Task: give the experimental result for Na2Ca(Al2Si4O12)2(H2O)16 (Fd-3m, faujasite).
Answer: unit cell a = 24.65 Å

Task: give the experimental result for PbI2 (R-3m, CdCl2 type).
Answer: unit cell a = 4.54 Å

Task: give the experimental result for WP (MnP type (B31), Pbnm setting).
Answer: unit cell a = 6.219 Å, b = 5.717 Å, c = 3.238 Å

Task: give the experimental result for Rb2CsC60 (298 K).
Answer: unit cell a = 14.45 Å

Q: What unit cell has been measured for Ti2B5 (W2B5 type, hexagonal)?
A: a = 2.98 Å, c = 13.98 Å.

Q: What unit cell has been measured for KInGeSe4 (monoclinic)?
A: a = 7.611 Å, b = 12.447 Å, c = 18.09 Å.

Task: give the experimental result for PbTe (Fm-3m, rocksalt, 300 K).
Answer: unit cell a = 6.462 Å

Q: What unit cell has been measured for SrCrF4 (I-4c2)?
A: a = 5.673 Å, c = 10.92 Å.

Task: give the experimental result for KMnCl3 (tetragonal).
Answer: unit cell a = 10.024 Å, c = 9.972 Å

Task: give the experimental result for Ti0.989Ga0.011 (P63/mmc, cph (αTi)).
Answer: unit cell a = 2.947 Å, c = 4.688 Å

Q: What unit cell has been measured for Dy1.2Fe4Si9.8 (298 K)?
A: a = 3.952 Å, c = 15.312 Å.

Q: What unit cell has been measured for Pd (cF4)?
A: a = 3.891 Å.

Q: What unit cell has been measured for Cu2Se (cubic)?
A: a = 5.761 Å.

Task: give the experimental result for Fe3O4 (Fd-3m, spinel, 298 K).
Answer: unit cell a = 8.39 Å

Task: give the experimental result for NaClO2(H2O)3 (triclinic cell).
Answer: unit cell a = 5.492 Å, b = 6.412 Å, c = 8.832 Å

Q: What unit cell has been measured for Ni2In (ε, NiAs (B8) type, 33.3 at.% In)?
A: a = 4.179 Å, c = 5.131 Å.

Q: What unit cell has been measured for Cs2AgAuCl6 (K7_6 type)?
A: a = 7.39 Å, c = 11.03 Å.

Task: give the experimental result for CsPbBr3 (perovskite, cubic or pseudocubic perovskite cell).
Answer: unit cell a = 5.874 Å

Task: give the experimental result for Ca10(VO4)6Cl2 (apatite).
Answer: unit cell c = 6.77 Å

Q: What unit cell has been measured for La13Cu9V4O38.5 (P63/m, powder)?
A: a = 14.437 Å, b = 14.437 Å, c = 10.679 Å.

Task: give the experimental result for BaS (Fm-3m, rock salt, 298 K).
Answer: unit cell a = 6.35 Å

Q: What unit cell has been measured for NbC0.77 (Fm-3m, B1 (NaCl type))?
A: a = 4.448 Å.

Task: give the experimental result for Ni3P (I-4, Ni3P type, annealed at 850 °C, in Ni-P-Sn multiphase sample).
Answer: unit cell c = 4.388 Å

Q: What unit cell has been measured for SnP2O7 (K6_1 type, cubic)?
A: a = 8 Å.